Values from experiment

Measurements on ZnS (cubic (c-ZnS)) yield an elastic constant C12 of 64.6 GPa.
Measurements on (Fe0.76Mg0.21Ca0.03)3Al2Si3O12 (Ia-3d, garnet) yield an elastic constant C12 of 112.5 GPa.
Measurements on CoO (Fm-3m, NaCl structure) yield an elastic constant C12 of 144 GPa.
Measurements on ZnSe (300 K) yield an elastic constant C12 of 53.9 GPa.
By experiment, one obtains for W (Im-3m, bcc, 300 K) an elastic constant C12 of 204.53 GPa.
Measurements on GaAs (293 K) yield an elastic constant C12 of 53.8 GPa.
By experiment, one obtains for V (298 K) an elastic constant C12 of 120 GPa.
By experiment, one obtains for Al (adiabatic, 573 K) an elastic constant C12 of 56.3 GPa.
By experiment, one obtains for BaF2 (Fm-3m, fluorite) an elastic constant C12 of 40.6 GPa.
By experiment, one obtains for Mg0.8Fe0.2SiO3 (orthorhombic pyroxene, 298 K) an elastic constant C12 of 78.9 GPa.
Measurements on Si0.49Ge0.51 (300 K) yield an elastic constant C12 of 51.2 GPa.
By experiment, one obtains for Ir (Fm-3m, fcc, adiabatic, 298 K) an elastic constant C12 of 260 GPa.
By experiment, one obtains for Mo (Im-3m, bcc) an elastic constant C12 of 163 GPa.
By experiment, one obtains for MgSiO3 (enstatite, orthorhombic, adiabatic, 298 K) an elastic constant C12 of 72 GPa.
Measurements on Ag (Fm-3m, fcc, adiabatic, 298 K) yield an elastic constant C12 of 90.7 GPa.
Measurements on Na0.76Ca0.24Al1.24Si2.76O8 (plagioclase, natural An24, finely twinned, treated as monoclinic, X=a Y=b Z=c*) yield an elastic constant C12 of 39.3 GPa.
Measurements on LiNbO3 (R3c) yield an elastic constant C12 of 57.3 GPa.
Measurements on MgO (adiabatic, 298 K) yield an elastic constant C12 of 95.4 GPa.
Measurements on Sr4KLiNb10O30 (tetragonal, 293 K) yield an elastic constant C12 of 110 GPa.
By experiment, one obtains for PbMoO4 (tetragonal) an elastic constant C12 of 68.3 GPa.
By experiment, one obtains for V2O3 (298 K) an elastic constant C12 of 71.5 GPa.
Measurements on Tl (P63/mmc, α-Tl, hcp) yield an elastic constant C12 of 36.6 GPa.
By experiment, one obtains for Fe0.943O (cubic, 298 K) an elastic constant C12 of 123 GPa.
Measurements on Gd3Ga5O12 (garnet, 298 K) yield an elastic constant C12 of 114 GPa.